Reported measurements

- KI (at 486 nm): refractive index (experimental) 1.6871
- CdSe (P63mc, wurtzite, average between LO phonon and gap (n infinity), along c, 298 K): refractive index (experimental) 2.5